Reported measurements

| composition | bond length [Å], experimental |
|---|---|
| Cu7S4 (anilite, Cu(4) site, shortest, for Cu-S) | 2.28 |
| Th0.9Ge2 (oC12, for Th-Ge) | 3.06 |
| SrSe (for Sr-Se) | 3.123 |
| Ni48Ge52 (amorphous, for Ge-Ge, 298 K) | 2.41 |
| LaRe2Si2 (Imma, for Re-Re) | 2.59 |
| SrCO3 (Pnma, strontianite, average, for C-O) | 1.285 |
| CsH3(SeO3)2 (phase I, O(2)-H(2), for O-H, 298 K) | 1.013 |
| CaB3O4(OH)3(H2O) (P21, colemanite, ferroelectric, hydroxyl II, mean of similar groups, for O-H) | 0.98 |